Values from experiment

When Be (hcp, 298 K) is measured, the thermal conductivity is 220 W/(m K).